Experimental results

## CaSO4 (anhydrite (β), to unspecified high-pressure phase, sluggish)
Experimental results
transition pressure: 19.6 kbar

## CeAl2 (gamma-alpha-type electronic transition, approximate)
Experimental results
transition pressure: 70 kbar

## SmS (semiconducting, to isostructural metallic mixed-valence phase, first order)
Experimental results
transition pressure: 6.5 kbar

## Se (amorphous, to metallic high-pressure phase, approximate)
Experimental results
transition pressure: 105 kbar

## AgI (II, to halite modification III, 298 K)
Experimental results
transition pressure: 3 kbar